By experiment, one obtains for Mo (at 1240 nm) a reflectance of 80.5 %.

By experiment, one obtains for Pb5Sb4S11 (at 600 nm, boulangerite, maximum) a reflectance of 40 %.

Measurements on Rh0.57Pt0.43 (Fm-3m, at 546 nm, natural mineral grain) yield a reflectance of 72.6 %.

Measurements on As (arsenic, in air, visible light, rounded) yield a reflectance of 45 %.

By experiment, one obtains for Li (at 1181 nm) a reflectance of 94.6 %.

By experiment, one obtains for Pb2Bi2S5 (at 625 nm, cosalite, mean over grains, unpolarised, natural mineral) a reflectance of 41.6 %.

Measurements on ThO2 (at 29900 nm, reststrahlen peak maximum, 298 K) yield a reflectance of 97 %.

Measurements on Rh (film, at 600 nm, freshly evaporated) yield a reflectance of 79.1 %.

Measurements on Ni9Sb2S8 (P4/mmm, at 700 nm, tučekite, R2, polished section, natural mineral with minor Fe, Co) yield a reflectance of 53.1 %.

By experiment, one obtains for Be (at 516.6 nm, 298 K) a reflectance of 53.8 %.

By experiment, one obtains for TlCu5SbS2 (at 580 nm, rohaite, R2, maximum for polarised light) a reflectance of 35 %.

By experiment, one obtains for FeS2 (pyrite, visible white light, no single wavelength) a reflectance of 54 %.

By experiment, one obtains for Ni11As8 (at 546 nm, maucherite) a reflectance of 48 %.

By experiment, one obtains for FeAsS (P21/c, at 700 nm, arsenopyrite, R2, polarised, polished section) a reflectance of 50.5 %.

Measurements on Al (film, at 1500 nm, freshly evaporated) yield a reflectance of 97.4 %.

Measurements on PbS (galena, white-light average, not a single wavelength) yield a reflectance of 43 %.